Laboratory data

[lab-measured] Ni (Fm-3m, polycrystal, fcc): bulk modulus = 183 GPa